Reported measurements

[measured] CaCO3: Grüneisen parameter = 0.567
[measured] CsCl (at normal volume (V/V0 = 1)): Grüneisen parameter = 1.97
[measured] Mg2SiO4 (Pnma, forsterite): Grüneisen parameter = 1.15
[measured] Fe2SiO4 (α (olivine), 300 K): Grüneisen parameter = 1.1
[measured] Fe2O3 (hematite): Grüneisen parameter = 1.91
[measured] CdTe (160 K): Grüneisen parameter = 0.46
[measured] Mg2SiO4 (Pnma, forsterite (olivine)): Grüneisen parameter = 1.29
[measured] CsF (Fm-3m, rocksalt, low-temperature limit): Grüneisen parameter = 0.3
[measured] TiO2: Grüneisen parameter = 1.28
[measured] KF (Fm-3m, NaCl structure, 298 K): Grüneisen parameter = 1.58
[measured] SiO2 (alpha-quartz, 298 K): Grüneisen parameter = 0.703
[measured] In (face-centered tetragonal, approximate, principal coefficients, 5 to 300 K): Grüneisen parameter = 2.3
[measured] RbF (Fm-3m, rock salt, 300 K): Grüneisen parameter = 1.427
[measured] Sn (from measured expansion, compressibility, heat capacity, 298 K): Grüneisen parameter = 2.14
[measured] SrTiO3 (cubic perovskite, 293 K): Grüneisen parameter = 1.7
[measured] Mn2SiO4 (700 K): Grüneisen parameter = 1.06
[measured] InSb (298 K): Grüneisen parameter = 0.5
[measured] Co (from measured expansion, compressibility, heat capacity, 298 K): Grüneisen parameter = 1.87
[measured] Xe (Fm-3m, fcc, low-temperature limit): Grüneisen parameter = 2.5
[measured] MgAl2O4 (Fd-3m, spinel, natural spinel disordered by heat treatment, 298 K): Grüneisen parameter = 1.43
[measured] MgO (Fm-3m, rock-salt, thermodynamic, from thermal expansion, compressibility and specific heat): Grüneisen parameter = 1.54
[measured] Mg3Al2Si3O12 (Ia-3d, pyrope (garnet)): Grüneisen parameter = 1.16
[measured] Pd (from measured expansion, compressibility, heat capacity, 298 K): Grüneisen parameter = 2.23
[measured] Ca (approximate, 298 K): Grüneisen parameter = 1.1
[measured] CaCO3 (R-3c, calcite, 298 K): Grüneisen parameter = 0.55
[measured] BeO (hexagonal, high-temperature limit): Grüneisen parameter = 1.38
[measured] Ni (from cV/beta extrapolated to 0 K): Grüneisen parameter = 1.95
[measured] RbCl (Fm-3m, NaCl structure, low-temperature limit (T to 0 K)): Grüneisen parameter = 0
[measured] RbBr (Fm-3m, NaCl structure, thermodynamic, 298 K): Grüneisen parameter = 1.43
[measured] Mg1.8Fe0.2SiO4 (Pnma, olivine, 300 K): Grüneisen parameter = 1.25
[measured] CsBr (CsCl type, 200 K): Grüneisen parameter = 2.06
[measured] Mg2SiO4 (300 K): Grüneisen parameter = 1.29